- Zr0.6Al0.4O1.8 (powder, cubic, metastable solid solution, calcined 800-900 C): unit cell (measured) a = 5.115 Å
- Sn3(OH)2OSO4 (orthorhombic): unit cell (measured) c = 12.078 Å
- ErNi2Ge2 (I4/mmm, CeAl2Ga2 type): unit cell (measured) a = 4.016 Å, c = 9.733 Å
- Fe3O4 (fcc): unit cell (measured) a = 8.392 Å
- SiC (F-43m, zinc blende): unit cell (measured) a = 4.357 Å
- LiSrVF6 (P-31c, LiCaAlF6 type): unit cell (measured) a = 5.202 Å, c = 10.39 Å
- KGaO2: unit cell (measured) a = 5.52 Å, b = 11.08 Å, c = 15.82 Å
- Sr4.9Pb5.1(PO4)6F2 (P63/m, apatite): unit cell (measured) a = 9.857 Å, c = 7.335 Å
- HgBa2CuO4 (P4/mmm, Hg-1201, approximate value): unit cell (measured) a = 3.9 Å, c = 9.5 Å
- K2Mg2(SO4)3 (P213, langbeinite): unit cell (measured) a = 9.921 Å
- Na6Pb4(SO4)6Cl2 (P63, apatite): unit cell (measured) a = 9.81 Å, c = 7.14 Å
- NaCa2ZrSi2O7OF (hiortdahlite): unit cell (measured) a = 10.91 Å, b = 10.29 Å, c = 7.32 Å
- Lu2Fe17 (P63/mmc, Th2Ni17 type): unit cell (measured) a = 8.401 Å, c = 8.272 Å
- Ca(UO2)4(SO4)2(OH)6(H2O)6 (rabejacite, orthorhombic, natural mineral): unit cell (measured) a = 8.73 Å, b = 17.09 Å, c = 15.72 Å
- Mn4Be3(SiO4)3S (helvine): unit cell (measured) a = 8.294 Å
- Y(Ru0.7Rh0.3)4B4 (I41/acd, 293 K): unit cell (measured) a = 7.452 Å, c = 14.961 Å
- LiFePO4 (olivine): unit cell (measured) c = 4.692 Å
- RhNbSn (F-43m, MgAgAs type): unit cell (measured) a = 6.132 Å
- CsNd(SO4)2 (monoclinic, B2 setting, unique axis c): unit cell (measured) a = 9.411 Å, b = 7.772 Å, c = 5.44 Å
- NaBr (Fm-3m, rock salt, 298 K): unit cell (measured) a = 5.974 Å
- GeSe0.45Te0.55 (cubic, 645 K): unit cell (measured) a = 5.877 Å
- TiN (Fm-3m, cubic): unit cell (measured) a = 4.242 Å
- Si (Fd-3m, diamond structure, normal conditions): unit cell (measured) a = 5.431 Å
- Sn2OF2: unit cell (measured) a = 9.296 Å, b = 8.076 Å, c = 5.074 Å
- Bi2Te3 (R-3m, tetradymite type, 298 K): unit cell (measured) a = 4.383 Å, c = 30.487 Å
- Cu (fcc, 293 K): unit cell (measured) a = 3.6 Å
- FeGe2 (I4/mcm, CuAl2 type): unit cell (measured) a = 5.899 Å
- Sr (Im-3m, γ, bcc, high-temperature phase, stable above 813 K): unit cell (measured) a = 4.85 Å
- Ni5Zn21 (D8_1-3): unit cell (measured) a = 8.9 Å
- Cs2WO4 (powder, β-K2SO4 type, Pmcn setting): unit cell (measured) a = 6.598 Å, b = 11.647 Å, c = 8.513 Å
- BeAl2O4 (chrysoberyl (alexandrite), Cr-doped): unit cell (measured) a = 9.404 Å, b = 5.476 Å, c = 4.425 Å
- Y3Al5O12 (Ia-3d, doped with about 1 at.% Nd, approximate): unit cell (measured) a = 12.01 Å